[experimental] Nb (Im-3m, bcc, maximum over indenter orientations and crystal faces): Knoop hardness = 0.81 GPa
[experimental] C (Fd-3m, (111) face, diamond, type II, load 4.9 N, along [11-2], 298 K): Knoop hardness = 102.9 GPa
[experimental] TiB2 (ceramic, commercial pressure-assisted densified, 40 N load): Knoop hardness = 16.8 GPa
[experimental] Al2O3 (ceramic, α, approximate value): Knoop hardness = 22 GPa
[experimental] CaCO3 (R-3c, calcite): Knoop hardness = 1.35 GPa
[experimental] VSi2 (hexagonal): Knoop hardness = 9.8 GPa
[experimental] NbC (cubic): Knoop hardness = 22.6 GPa
[experimental] TiN (cubic): Knoop hardness = 19 GPa
[experimental] B6Si: Knoop hardness = 28.7 GPa
[experimental] TiC (Fm-3m, rocksalt): Knoop hardness = 31 GPa
[experimental] TaC (cubic): Knoop hardness = 21.6 GPa
[experimental] BN ((111) face, cubic, along <112>): Knoop hardness = 50.2 GPa
[experimental] C (Fd-3m, film, diamond): Knoop hardness = 65 GPa
[experimental] SiC (ceramic, 6H with 29% 4H, hot pressed at 2200 C with 0.5 wt% B4C and 2 wt% C, density 3.20 g/cm3, 298 K): Knoop hardness = 21.2 GPa
[experimental] SiC (ceramic, 40 N load): Knoop hardness = 18.6 GPa
[experimental] SiC (ceramic, 1000 g load, mixed 4H/6H, powder with 1.69 wt% O): Knoop hardness = 21.21 GPa
[experimental] MgO (polycrystal, minimum versus grain size, 12 um grains, 0.1 kg load, 298 K): Knoop hardness = 9.8 GPa
[experimental] SiC (ceramic, mixed 4H and 6H, 100 g load, 1 wt% C added, 0.22 wt% O in powder): Knoop hardness = 30.11 GPa
[experimental] TiC ((001) face, 1.0 N load, undeformed region away from wear track, 298 K): Knoop hardness = 23 GPa
[experimental] (ZrO2)0.97(Y2O3)0.03 (ceramic, tetragonal, sintered, density 5.869 g/cm3): Knoop hardness = 10.9 GPa
[experimental] Si3N4 (ceramic, hot-pressed, 100 g load): Knoop hardness = 16.4 GPa
[experimental] SiC (ceramic, 300 g load, HIPed, B and C sintering additives, 298 K): Knoop hardness = 24 GPa
[experimental] Si: Knoop hardness = 7.8 GPa
[experimental] Al2O3 (corundum, 100 g load): Knoop hardness = 20 GPa
[experimental] SiC (F-43m, 3C): Knoop hardness = 28.8 GPa
[experimental] CaSO4(H2O)2 (gypsum): Knoop hardness = 0.4 GPa
[experimental] SiC (ceramic, densified with 1.65 wt% Al at 1950 C, mixed 6H/4H/15R polytypes, 298 K): Knoop hardness = 20.4 GPa
[experimental] Al6Si2O13 (ceramic, mullite, grain-growth annealed (M-75), load 2.94 N): Knoop hardness = 10.9 GPa
[experimental] Al2O3 (ceramic, cutting tool material): Knoop hardness = 17.1 GPa
[experimental] B4C (HK0.1): Knoop hardness = 30 GPa
[experimental] TiB2 (ceramic, 100 g load, commercial hot pressed, 99+% dense): Knoop hardness = 33.6 GPa
[experimental] TbB6 (polycrystal, load 980 mN): Knoop hardness = 17.95 GPa